Experiment gives Pb (chemically pure) a density of 11.34 g/cm³.

Experiment gives BaFe12O19 (magnetoplumbite, M-type) a density of 5.28 g/cm³.

Experiment gives B2O3 (amorphous, glass, 291 to 298 K) a density of 1.844 g/cm³.

Experiment gives SiO2 (quartz, yellow gem variety) a density of 2.65 g/cm³.